Measured properties

| composition | resistivity [μΩ cm], lab-measured |
|---|---|
| Pd (273 K) | 11 |
| La (polycrystal, 973 K) | 105 |
| Na0.283Pb0.717 (β, 323 K) | 79 |
| Rh (273 K) | 4.6 |
| Rh (373 K) | 6.2 |
| MnAl6 (293 K) | 63 |
| Ta (Im-3m, bcc) | 13 |
| TiB2 (P6/mmm) | 13 |
| Al (film, approximate, thin film) | 3 |
| Ir (residual resistivity subtracted, 80 K) | 0.72 |
| Fe | 9.7 |
| Cu (ideal part, residual resistivity excluded, 273 K) | 1.6 |
| Ru (residual resistivity subtracted, 200 K) | 4.4 |
| W2B5 (hexagonal) | 19 |
| U (polycrystal, α, 99.86% pure, rolled strip annealed at 800 °C then 8 h at 600 °C, 90 K) | 12 |
| Gd (residual resistivity subtracted, 295 K) | 134 |
| Lu (residual resistivity subtracted, 295 K) | 53 |
| Zn (electrical conductivity, high purity, 293 K) | 5.9 |
| Pt0.910W0.090 (solid-solution alloy, composition converted from wt%) | 62 |
| Mo | 5.7 |
| Cs (293 K) | 21 |
| Pt (99.999% pure, annealed, residual resistivity ratio 5000, 800 K) | 29 |
| Tl (hcp, 273 K) | 15 |
| Sn (commercially pure, 293 K) | 13 |